Reported measurements

In the laboratory, Si (mobile carbon-self-interstitial complex, after low-temperature electron irradiation, for C) shows an interstitial migration energy of 0.88 eV.
In the laboratory, Al2O3 (activation energy of interstitial mobility, for Al) shows an interstitial migration energy of 4.6 eV.